Reported measurements

Measurements on Ag3In5Se9 yield a melting point of 825 °C.
Measurements on In (I4/mmm, A6 (tetragonal)) yield a melting point of 156.17 °C.
Measurements on Sb2Te3 yield a melting point of 618.5 °C.
By experiment, one obtains for Sr5(PO4)3F (hexagonal) a melting point of 1685 °C.
Measurements on CrO2Cl2 (freezing point) yield a melting point of -96.5 °C.
Measurements on MgNi2 (congruent) yield a melting point of 1180 °C.
Measurements on YBa2Cu3O7 (approximate value) yield a melting point of 1000 °C.
Measurements on Zn(NH3)2Cl2 yield a melting point of 211 °C.
Measurements on Ni3Sn (incongruent) yield a melting point of 1174 °C.
By experiment, one obtains for Co2Si (PbCl2 type) a melting point of 1332 °C.
By experiment, one obtains for HfB2 a melting point of 3250 °C.
Measurements on B4C (congruent, 18.5 at.% C) yield a melting point of 2450 °C.